Experiment gives FeN0.099 (austenite (fcc), Fe with 2 N neighbours at 180°; random-structure fit, for Fe) a quadrupole splitting of 0.72 mm/s. Experiment gives Fe3Fe2Si3O12 (Ia-3d, garnet, eightfold Fe2+; quenched from 9.7 GPa, 1100 C, for Fe, 298 K) a quadrupole splitting of 3.46 mm/s. Experiment gives Fe1.50Cr0.50O3 (α (haematite), sextet, printed negative, for Fe, 300 K) a quadrupole splitting of 0.21 mm/s. Experiments find that Fe9O3(Si6O17)(OH)5 (P21/c, deerite, Fe3+ doublet; natural sample, minor Mg, Al, for Fe, 295 K) has a quadrupole splitting of 0.56 mm/s. Experiments find that FeZn10 (P63mc, δ, site C, approximate, for Fe, 298 K) has a quadrupole splitting of 0.37 mm/s. Experiment gives K2Fe(Fe(CN)6) (Prussian White, high-spin Fe2+ site bonded to N, for Fe) a quadrupole splitting of 1.61 mm/s. Experiment gives KAu(SCN)4 (liquid helium temperature, for Au) a quadrupole splitting of 2.04 mm/s. Experiment gives Gd2(SO4)3(H2O)8 (nuclear ground state splitting, 86.5 keV line, for Gd, 4.2 K) a quadrupole splitting of 1.78 mm/s. Experiments find that Mg0.914Fe0.076Al1.999O4 (Fd-3m, spinel, tetrahedral Fe2+, minor doublet; natural, unannealed, for Fe, 220 K) has a quadrupole splitting of 1.93 mm/s. Experiments find that Sr2Fe0.95Sc0.05ReO6 (Immm, powder, doublet component, 95% of spectrum, for Fe, 500 K) has a quadrupole splitting of 0.78 mm/s. Experiment gives BaFe11MnO19 (powder, hexaferrite, 2a site, magnetic sextet, for Fe, 300 K) a quadrupole splitting of 0.13 mm/s. Experiment gives Te (for Te, 80 K) a quadrupole splitting of 7.5 mm/s.